Experiments find that TiO2 (P42/mnm, rutile, B2g mode) has a highest zone-centre phonon of 25 THz.